{"formula": "UNiSi2 (Cmcm, CeNiSi2 type, field in the ac plane, approximate value, for U, in the basal plane)", "source": "measured", "effective paramagnetic moment [μB]": 2.47}
{"formula": "Nb2Co4O9 (ordered corundum, for Co)", "source": "measured", "effective paramagnetic moment [μB]": 4.91}
{"formula": "CrSO4(H2O)6 (for Cr, 80 K)", "source": "measured", "effective paramagnetic moment [μB]": 4.84}
{"formula": "ErFe2Al10 (Curie behaviour above 50 K, for Er)", "source": "measured", "effective paramagnetic moment [μB]": 9.5}
{"formula": "HoAu2Si2 (for Ho)", "source": "measured", "effective paramagnetic moment [μB]": 10.6}
{"formula": "Sm2O3 (from susceptibility at T, not Curie-Weiss fit, for Sm, 600 K)", "source": "measured", "effective paramagnetic moment [μB]": 2.17}
{"formula": "Er5Co6Sn18 (I41/acd, Sn1-xErxEr4Rh6Sn18 type, for Er)", "source": "measured", "effective paramagnetic moment [μB]": 8.82}
{"formula": "KRuF6 (for Ru, 90 K)", "source": "measured", "effective paramagnetic moment [μB]": 3.4}